Laboratory data

[experimental] (NH4)2Mn(SO4)2(H2O)6 (at 589 nm, monoclinic, greatest principal value): refractive index = 1.5
[experimental] LiB3O5 (Pna21, at 632.8 nm, greatest principal value): refractive index = 1.6
[experimental] TiO2 (film, at 450 nm, substrate at 300 C): refractive index = 2.5
[experimental] K2MnF5 (at 589 nm, middle principal value): refractive index = 1.4
[experimental] CuI (at 589 nm, 298 K): refractive index = 2.3
[experimental] Zn2(AsO4)(OH) (Pnnm, at 589 nm, adamite, natural, Laurium, greatest principal value): refractive index = 1.8
[experimental] Ge20Se80 (amorphous, film, at 1550 nm): refractive index = 2.6
[experimental] Al2O3 (R-3c, at 3000 nm, sapphire): refractive index = 1.7